Measured properties

SrTiO3 (cubic perovskite) was studied experimentally, and its bulk modulus equals 173.3 GPa.
NaF (polycrystal, cubic, polycrystal average from single-crystal data, 293 K) was studied experimentally, and its bulk modulus equals 49 GPa.
Ni (cubic, from single-crystal elastic constants, 4 K) was studied experimentally, and its bulk modulus equals 187.5 GPa.
Cr2O3 (R-3c, α-Al2O3 type (trigonal), isothermal, Hill average, 293 K) was studied experimentally, and its bulk modulus equals 232.2 GPa.
As measured, ThC is found to have a bulk modulus of 109 GPa.
Rh (Fm-3m, fcc) was studied experimentally, and its bulk modulus equals 280.1 GPa.
CsH (6-coordinated) was studied experimentally, and its bulk modulus equals 8 GPa.
Ta (298 K) was studied experimentally, and its bulk modulus equals 190 GPa.
As measured, CaCO3 (R-3c, polycrystal, calcite, adiabatic, polycrystalline average, 298 K) is found to have a bulk modulus of 73 GPa.
As measured, V (polycrystal, 298 K) is found to have a bulk modulus of 156 GPa.
HgBa2Ca2Cu3O8 (Hg-1223, optimally doped) was studied experimentally, and its bulk modulus equals 92.6 GPa.
PbI2 (P-3m1, CdI2 type, adiabatic, Hill average of single-crystal elastic constants, 298 K) was studied experimentally, and its bulk modulus equals 15.44 GPa.
As measured, MgCaSrYbZn0.5Cu0.5 (amorphous) is found to have a bulk modulus of 18.6 GPa.
As measured, Nd (isothermal, 298 K) is found to have a bulk modulus of 32.552 GPa.
SrSe (6-coordinate) was studied experimentally, and its bulk modulus equals 45.2 GPa.
As measured, B2O3 (amorphous, adiabatic, from measured elastic constants) is found to have a bulk modulus of 12.83 GPa.